Laboratory data

| compound | band gap [eV], measured |
|---|---|
| Nb2O5 (n-type electrode) | 3.4 |
| ZnS (P63mc, wurtzite, direct, 4 K) | 3.9 |
| Cs3Bi | 0.5 |
| SiC (3C, indirect) | 2.4 |
| HgI2 (P42/nmc, polycrystal, red, reflection, 298 K) | 2.1 |
| ZnS (F-43m, zincblende, direct, 4 K) | 3.8 |
| InP | 1.4 |
| SnTe | 0.2 |
| Ga0.51In0.49P (film, low temperature, 100 A superlattice barrier layers, photoluminescence) | 2.0 |
| AlSb (thermal gap from conductivity versus temperature, p-type sample, intrinsic conductivity slope) | 1.6 |
| ZnSnP2 (I-42d, chalcopyrite, direct, approximate value) | 1.6 |
| Bi2Te3 (rhombohedral) | 0.1 |
| In2Te3 (β, indirect, optical, 300 K) | 1.0 |
| Cu4ZnGe2Se7 (monoclinic) | 0.9 |
| SiC (3C, indirect) | 2.2 |
| GaP | 2.4 |
| CuGaS2 | 2.4 |
| AlN (P63mc, wurtzite, direct, 300 K) | 6.0 |
| Si (Varshni fit value at 0 K, 0 K) | 1.2 |
| ZnTe (F-43m, zincblende, direct, cryogenic temperature) | 2.4 |
| Li3Sb (α, thermal gap, approximate) | 1.0 |
| SiO2 (amorphous, film, approximate, nominal composition SiOx) | 9.0 |
| ZrO2 (P21/c, monoclinic, direct) | 5.2 |
| Nd2S3 | 2.7 |